Values from experiment

| formula | melting point [°C], measured |
|---|---|
| ZnTl18Te10 (congruent) | 440 |
| TaCl5 | 217 |
| CaHfO3 | 2470 |
| Bi2O3 | 850 |
| In3Te3Br (incongruent) | 381 |
| VN (Fm-3m, B1) | 2177 |
| WCl6 (hexagonal) | 282 |
| Se (red monoclinic, metastable form) | 144 |
| Zn(NO3)2(H2O)6 | 36.4 |
| EuSn3 (Pm-3m, AuCu3 type) | 784 |
| Mg2SiO4 (forsterite, congruent) | 1890 |
| CaBeF4 (incongruent) | 890 |
| Cr7C3 (hexagonal) | 1780 |
| GeH3N3 | -31 |
| Rb2WO4 | 955 |
| S (beta) | 115.21 |
| Mn3O4 (in air) | 1557 |
| PdSi (incongruent (peritectic)) | 901 |
| NaOH(H2O)4 (α, metastable congruent melting of hydrate) | 7.57 |
| BaMnF4 | 755 |
| Zn(BrO3)2(H2O)6 (cubic) | 100 |
| AlAs | 1740 |
| PbO (orthorhombic) | 885 |
| Pd0.9Pt0.083Au0.017 | 1580 |
| Zr (Im-3m, β (bcc)) | 1860 |
| (SiCl3)2O | -33.2 |
| Pt0.831Pd0.169 (liquidus temperature) | 1755 |
| ZnWO4 (P2/c) | 1200 |
| B (approximate value) | 2100 |
| TiC | 3120 |
| Hf (β, cubic) | 2230 |
| Ge (bulk) | 930 |